Experiments find that Pb (ccp, standard enthalpy of atomisation, 298 K) has a cohesive energy of 195 kJ/mol.
Experiments find that Pd (Fm-3m, fcc, standard enthalpy of atomisation) has a cohesive energy of 393 kJ/mol.
Experiments find that Ce (sublimation enthalpy) has a cohesive energy of 420 kJ/mol.
Experiments find that Zn (heat of atomization at 298 K, 298 K) has a cohesive energy of 125 kJ/mol.
Experiment gives Te (atomization enthalpy at 298 K, 298 K) a cohesive energy of 216 kJ/mol.
Experiment gives Ir (Fm-3m, ccp, standard enthalpy of atomisation at 298 K, 298 K) a cohesive energy of 665 kJ/mol.
Experiment gives S (atomization enthalpy at 298 K, not 0 K, 298 K) a cohesive energy of 277 kJ/mol.
Experiment gives Au (atomisation enthalpy at 298.15 K, 298 K) a cohesive energy of 366 kJ/mol.
Experiments find that Ag (standard enthalpy of atomization at 298 K, 298 K) has a cohesive energy of 286 kJ/mol.
Experiment gives HgO (enthalpy of atomisation at 298 K, 298 K) a cohesive energy of 401 kJ/mol.
Experiments find that In (heat of sublimation at 25 C, 298 K) has a cohesive energy of 243 kJ/mol.
Experiment gives Tc (standard atomisation enthalpy at 298 K, 298 K) a cohesive energy of 677 kJ/mol.